Measured properties

## SiC (3C, approximate)
Lab-measured results
band gap: 2.4 eV

## Zn2In2O5 (3.6e+20 carriers per cm³)
Lab-measured results
band gap: 2.9 eV

## TiO2 (bulk)
Lab-measured results
band gap: 3.0 eV

## Ag2S
Lab-measured results
band gap: 0.92 eV

## CdS (film, electrodeposited)
Lab-measured results
band gap: 2.42 eV

## MoSe2 (approximate)
Lab-measured results
band gap: 1.1 eV

## AgCd2GaSe4 (approximate value, 293 K)
Lab-measured results
band gap: 1.7 eV

## GaP (0 K)
Lab-measured results
band gap: 2.4 eV

## InSb
Lab-measured results
band gap: 0.21 eV

## AlN (hexagonal, a-plane crystal, exciton energy plus estimated 48 meV binding energy, polarized reflection, 6 K)
Lab-measured results
band gap: 6.08 eV

## AlAs (indirect, conduction minimum at X)
Lab-measured results
band gap: 2.23 eV

## MoTe2
Lab-measured results
band gap: 0.9 eV

## CuGa0.25In0.75Se2
Lab-measured results
band gap: 1.13 eV

## Pb2P2Se6 (indirect)
Lab-measured results
band gap: 1.88 eV

## CdS (direct, approximate)
Lab-measured results
band gap: 2.42 eV

## Al2O3 (approximate value, alumina wafer)
Lab-measured results
band gap: 9.0 eV